Values from experiment

According to lab measurements, Ni (chemical interdiffusion, 0-0.17 at% Al, for Al, 1073 to 1243 K) has a diffusion prefactor D0 of 1.1 cm²/s.
According to lab measurements, Si (for Sb, 1463 to 1678 K) has a diffusion prefactor D0 of 0.219 cm²/s.